Measured properties

| compound | formation enthalpy [kcal/mol], lab-measured |
|---|---|
| Mg(NO3)2 | -188.9 |
| KClO4 (298 K) | -103.22 |